Laboratory data

## C (at 625 nm, graphite, mean over randomly oriented grains, unpolarised, in air)
Lab-measured results
reflectance: 14 %

## Ag (at 280 nm)
Lab-measured results
reflectance: 25 %

## NiAs (nickeline, white light, in air, polished section)
Lab-measured results
reflectance: 50 %

## Al2SiO5 (at 589.3 nm, sillimanite)
Lab-measured results
reflectance: 6.4 %

## Ag (at 11000 nm)
Lab-measured results
reflectance: 99 %

## Rh (film, at 600 nm, freshly evaporated mirror coating)
Lab-measured results
reflectance: 80 %

## KAlSi3O8 ((001) face, at 22000 nm, adularia, natural crystal, along b)
Lab-measured results
reflectance: 36 %

## Bi (at 660 nm, native bismuth, maximum reflectance Rg of polished section)
Lab-measured results
reflectance: 72 %

## UO2 (at 546 nm, uraninite, natural mineral, in air)
Lab-measured results
reflectance: 14 %

## Fe (at 124 nm)
Lab-measured results
reflectance: 21 %

## Bi2S3 (at 600 nm, bismuthinite, maximum)
Lab-measured results
reflectance: 48 %

## NaF (at 26000 nm, polished surface)
Lab-measured results
reflectance: 47 %

## FeSe2 (Pnnm, at 640 nm, ferroselite, R1, lower of two polarisations)
Lab-measured results
reflectance: 49 %

## Ge (at 124 nm)
Lab-measured results
reflectance: 17 %

## Hg3(CO3)(OH)(H2O)2 (Pbca, at 400 nm, peterbaylissite, R1, lower-reflectance polarisation)
Lab-measured results
reflectance: 12 %

## Pb (Fm-3m, at 700 nm, fcc, polished section, native lead)
Lab-measured results
reflectance: 58 %

## Si (at 399.9 nm)
Lab-measured results
reflectance: 49 %

## Cu (film, at 600 nm, freshly evaporated opaque film)
Lab-measured results
reflectance: 93 %

## Cu (at 600 nm, native copper, mean, unpolarised)
Lab-measured results
reflectance: 88 %

## Au (at 700 nm, mainly polished surfaces, 298 K)
Lab-measured results
reflectance: 92 %

## Al (at 250 nm)
Lab-measured results
reflectance: 92 %

## FeS2 (Pa-3, at 589 nm, pyrite)
Lab-measured results
reflectance: 53 %

## Pd (at 550 nm)
Lab-measured results
reflectance: 65 %

## Si (at 750 nm)
Lab-measured results
reflectance: 33 %

## Pt (at 700 nm, thick layer)
Lab-measured results
reflectance: 69 %

## Fe (at 1400 nm, bulk metal, 298 K)
Lab-measured results
reflectance: 72 %

## Ag (film, at 650 nm, chemically deposited, normal incidence)
Lab-measured results
reflectance: 95 %

## Mg (at 590 nm, mean reflectance)
Lab-measured results
reflectance: 93 %

## Mn7SiO12 (I41/acd, at 580 nm, braunite, R2, higher of two polarised values)
Lab-measured results
reflectance: 21 %

## FeS2 (Pa-3, at 540 nm, pyrite, natural, pyrite III, Co and Ni impurities)
Lab-measured results
reflectance: 57 %

## FeS2 (at 600 nm, pyrite)
Lab-measured results
reflectance: 55 %

## Ag (at 500 nm, mainly polished surfaces, 298 K)
Lab-measured results
reflectance: 91 %